- C (polycrystal, graphite, pyrolytic graphite, typical value, in the basal plane, 298 K): Young's modulus (lab-measured) 28 GPa
- (ZrO2)0.98(Y2O3)0.02 (ceramic, tetragonal, hot pressed, 2 mol% Y2O3 overall from mixed powders): Young's modulus (lab-measured) 203 GPa
- CaF2 (polycrystal, cubic, isotropic average from single-crystal data, 293 K): Young's modulus (lab-measured) 108 GPa
- Si (Fd-3m, diamond, along [110]): Young's modulus (lab-measured) 168 GPa
- (ZrO2)0.8(Y2O3)0.2 (cubic, static modulus, after annealing, 293 K): Young's modulus (lab-measured) 185 GPa
- SiO2 (amorphous, 296 K): Young's modulus (lab-measured) 74 GPa
- Ni (whiskers): Young's modulus (lab-measured) 220 GPa
- CsNiCl3 (from measured elastic compliances, 1/s33, along c): Young's modulus (lab-measured) 58.5 GPa
- SiC (approximate value): Young's modulus (lab-measured) 450 GPa
- Ge (Fd-3m): Young's modulus (lab-measured) 132 GPa
- Zn (derived from elastic compliances, along c): Young's modulus (lab-measured) 35 GPa
- Cu3Sn (ε): Young's modulus (lab-measured) 133 GPa
- Ca0.75Fe4Sb12 (Im-3, polycrystal, filled skutterudite, 99% dense, hand milled and hot pressed, 298 K): Young's modulus (lab-measured) 121 GPa
- Ag (293 K): Young's modulus (lab-measured) 75 GPa
- ZrNiSn (polycrystal, half-Heusler): Young's modulus (lab-measured) 214 GPa
- Au (in tension): Young's modulus (lab-measured) 78 GPa